Experimental results

| compound | microindentation hardness [kgf/mm²], experimental |
|---|---|
| Mo5SiB2 (T-2, Cr5B3 type, 50 g load) | 1670 |
| TiC0.8 (50 g load) | 1900 |
| C (diamond, 298 K) | 8400 |
| TaC (Fm-3m, B1 (rock-salt), 50 g load) | 1787 |
| SrB6 (30 g load) | 2920 |
| Fe4Mo2C (M6C, complex fcc, 50 g load) | 1070 |
| PuC (Fm-3m, B1, 50-200 g load, 298 K) | 750 |
| W2C | 2470 |
| Se (amorphous, vitreous, 273 K) | 45.8 |
| Ag | 44 |
| NbB | 2200 |
| Zr0.67Y0.6Pr0.06O2.33 (Fm-3m, cubic fluorite) | 1364 |
| TaC (Fm-3m, rock-salt (B1), 50 g load) | 1800 |
| C (diamond) | 8820 |
| B4C (rhombohedral) | 2800 |
| Ru2Be17 | 900 |
| Cr23C6 (cubic) | 1650 |
| InP | 435 |
| CuBr | 21.2 |
| Nb0.66Ir0.34 | 965 |
| Pb4FeSb6S14 (jamesonite, natural mineral, mean value) | 109 |
| YSi (load 40-50 g) | 1106 |
| ZrC0.70 (load 50 g) | 2080 |
| Ga2S3 | 500 |